The bandgap is 1.82 eV in LiAlB14, against 1.49 eV in Al0.8Ga0.2Sb.